By experiment, one obtains for CuSe (klockmannite, approximately B18 type, subcell; superstructure a'=12a) a unit cell of a = 3.94 Å, c = 17.25 Å. By experiment, one obtains for ZnMn2O4 (distorted spinel) a unit cell of a = 8.087 Å, c = 9.254 Å. By experiment, one obtains for ThRh4B4 (P42/nmc, 293 K) a unit cell of a = 5.356 Å, c = 7.538 Å. By experiment, one obtains for Tb2O1.6F0.4Bi (I4/mmm, polycrystal, ThCr2Si2 type, nominal F content, impurity phases present) a unit cell of a = 3.905 Å, c = 13.134 Å.